Laboratory data

In the laboratory, KClO4 (Pnma, orthorhombic) shows a static permittivity of 5.9.